Values from experiment

formula, source, density [kg/m³]
VI3 (hexagonal), experimental, 5140
"Y (polycrystal, 1200 K)", experimental, 4320
B (298 K), experimental, 2460
"Li (99.3% 6Li, 293 K)", experimental, 460
"LaCoO3 (from lattice constants, 298 K)", experimental, 7280
Ni (>99% purity), experimental, 8900
W2B5 (hexagonal), experimental, 13100
"Mg4Al2(OH)12CO3(H2O)3 (R-3m, hydrotalcite)", experimental, 2090
Cu(NO3)2(H2O)3 (298 K), experimental, 2320
Bi12GeO20 (cubic 23), experimental, 9200
"O2 (solid, at the triple point, 54.36 K)", experimental, 1370
"Ce (Im-3m, δ, bcc, high-temperature phase)", experimental, 6700
Ca3Al2O6 (cubic), experimental, 3029
"Cu (wrought, solid at melting point, 1357.65 K)", experimental, 8320
NbC (298 K), experimental, 7780
Mg3Al2(SiO4)3 (pyrope), experimental, 3582